EuCd (Pm-3m, CsCl type, sample with excess rare earth, for Eu) by measurement -> effective paramagnetic moment 7.9 μB
KCrOF4 (orthorhombic, for Cr, 298 K) by measurement -> effective paramagnetic moment 1.8 μB